compound & method & thermal conductivity [W/(m K)] \\
\hline
PbSe (5e+18 carriers per cm³, p-type, 77 K) & experiment & 5.5 \\
Zr0.85Y0.3O2.15 (Fm-3m, cubic zirconia, ZrO2 with 15 mol% Y2O3, 293 K) & experiment & 1.8 \\
Cd (P63/mmc, close-packed hexagonal, 100 K) & experiment & 103 \\
Ge (250 K) & experiment & 75 \\
LiSrAlF6 (P-31c, lightly Cr-doped, along c) & experiment & 3.3 \\
Al (commercial purity, 273 K) & experiment & 193 \\
Al2O3 (1 MeV electron-irradiated to 1e17/cm2, boundary scattering limit, 0.32 cm diameter rod, 1 K) & experiment & 2.3 \\
CuSO4(H2O)5 (polycrystal, chalcanthite, 298 K) & experiment & 2.3 \\